Experimental results

In the laboratory, SiC (F-43m, 1e+20 carriers per cm³, β) shows a thermal conductivity of 1.3 W/(cm K).

In the laboratory, In0.53Ga0.47As (approximate value) shows a thermal conductivity of 0.05 W/(cm K).

In the laboratory, ZnO (P63mc, wurtzite, measured on Zn face, vapour-phase grown, sample 1) shows a thermal conductivity of 1.02 W/(cm K).

According to lab measurements, ThO2 (Fm-3m, ceramic, fluorite, 373 K) has a thermal conductivity of 0.105 W/(cm K).

In the laboratory, Ta (1817 K) shows a thermal conductivity of 0.6172 W/(cm K).

According to lab measurements, Cr (at least 99.9% pure, 14 K) has a thermal conductivity of 5.04 W/(cm K).

In the laboratory, BeO (ceramic, 98% purity, 298 K) shows a thermal conductivity of 2.1 W/(cm K).

According to lab measurements, SiO2 (amorphous, 373 K) has a thermal conductivity of 0.016 W/(cm K).

According to lab measurements, Al (low-temperature maximum of pure metal, 13 K) has a thermal conductivity of 71.5 W/(cm K).

According to lab measurements, Cu2O (99.9% pure, crystals with polycrystalline interface, 296.6 K) has a thermal conductivity of 0.0544 W/(cm K).

According to lab measurements, SiO2 (quartz, recommended values, high purity, along c, 300 K) has a thermal conductivity of 0.104 W/(cm K).

In the laboratory, Np (300 K) shows a thermal conductivity of 0.06 W/(cm K).